Laboratory data

## NaF (at 10000 nm)
Experimental results
refractive index: 1.24